formula	size of the valence band offset (measured) [eV]
InN (InN film on beta-Ga2O3, some interfacial oxygen likely, with Ga2O3, InN's edge is higher)	0.55
LaScO3 (film, with Si, Si's edge is higher)	2.5
Ge ((110) face, Ge grown on cleaved GaAs at 320 C, with GaAs)	0.42
Si0.52Ge0.48 ((100) face, pseudomorphic, strained alloy on Si substrate, with Si, Si0.52Ge0.48's edge is higher)	0.36
Ga0.51In0.49P (with GaAs, GaAs's edge is higher)	0.28
GaAs (p-p heterojunction, charge transfer, with AlAs)	0.45
AlSb (with InAs, AlSb's edge is higher)	0.16
Ga0.5In0.5P (with GaAs)	0.32